Reported measurements

MgF2 (tetragonal) by measurement -> Young's modulus 138.5 GPa
CaCO3 (R-3c, calcite, direction in the plane normal to the twofold axis, along +67 deg from c) by measurement -> Young's modulus 142.2 GPa
Pb (low-temperature limit) by measurement -> Young's modulus 30.34 GPa
TiB2 (hexagonal) by measurement -> Young's modulus 560 GPa
Cu by measurement -> Young's modulus 120.7 GPa
SiC (ceramic, hot pressed) by measurement -> Young's modulus 460 GPa
B (approximate) by measurement -> Young's modulus 441 GPa
BaTiO3 (polycrystal, tetragonal, polycrystal average from single-crystal data, 293 K) by measurement -> Young's modulus 178 GPa
Al69Zr25Fe6 (Pm-3m, L1_2, 298 K) by measurement -> Young's modulus 166 GPa
TiAl (P4/mmm, polycrystal, L1_0 (gamma), single-phase, composition off-stoichiometric, electropolished, 298 K) by measurement -> Young's modulus 174.1 GPa
Li0.12Na0.88Ta0.4Nb0.6O3 (ceramic, conventional ceramic) by measurement -> Young's modulus 105.8 GPa
Re (hcp) by measurement -> Young's modulus 462 GPa
Ag (polycrystal, >99% pure, annealed, 298 K) by measurement -> Young's modulus 76 GPa
MgO (ceramic) by measurement -> Young's modulus 270 GPa
Ta2O5 (amorphous, film, anodic oxide on polycrystalline Ta, 310 nm, borate solution, 298 K) by measurement -> Young's modulus 132 GPa
Tl (polycrystal, 298 K) by measurement -> Young's modulus 7.94 GPa
SiC (whisker, about 0.5 um diameter, along whisker axis) by measurement -> Young's modulus 550 GPa
Al2O3 by measurement -> Young's modulus 393 GPa
W (1273 K) by measurement -> Young's modulus 355 GPa
SiC (ceramic, hot pressed, approximate, 298 K) by measurement -> Young's modulus 350 GPa
C (Fd-3m, diamond, approximate) by measurement -> Young's modulus 1210 GPa
ZrBe13 (cubic, 1533 K) by measurement -> Young's modulus 172 GPa
GeO2 (amorphous, 298 K) by measurement -> Young's modulus 43.3 GPa
W by measurement -> Young's modulus 370 GPa